By experiment, one obtains for SiO2 (silicalite (MFI), microporous pure-silica zeolite, n-hexane, for C6H14) a heat of adsorption of 70 kJ/mol. By experiment, one obtains for Pd ((111) face, approximate value, for CO) a heat of adsorption of 125 kJ/mol. Measurements on Rh (film, initial heat, for O2, 300 K) yield a heat of adsorption of 441 kJ/mol. Measurements on Pd ((110) face, for CO) yield a heat of adsorption of 171 kJ/mol.